Laboratory data

## TiO2 (tetragonal)
Lab-measured results
melting point: 1840 °C